| formula | Debye temperature [K], experimental |
|---|---|
| Na | 152.5 |
| Bi2S2.52Se0.29Cl0.19 (polycrystal, orthorhombic, from sound velocities, >90% dense, elastic, 298 K) | 190 |
| Gd (from data near half the Debye temperature, calorimetric) | 160 |
| PbS (divalent-ion scattering factors, diffraction) | 143 |
| Am | 154 |
| W | 305 |
| Co (P63/mmc, hcp, low-temperature limit, calorimetric) | 460 |
| Pd2Si (film, resistivity) | 120 |
| LiCl (low-temperature limit, near 0 K, calorimetric) | 422 |
| Co (mostly from very low temperature heat capacity, calorimetric) | 445 |
| KBr (fit at T near theta/2, calorimetric) | 180 |
| Cr (Im-3m, bcc) | 495 |